Experiments find that MgO(Al2O3)2.61 (Fd-3m, spinel) has an elastic constant C12 of 154 GPa.

Experiments find that GaSb has an elastic constant C12 of 40 GPa.